Reported measurements

- Au: vacancy formation energy (lab-measured) 21.6 kcal/mol
- H2 (solid, molecular vacancy in solid hydrogen, for H2): vacancy formation energy (lab-measured) 0.22 kcal/mol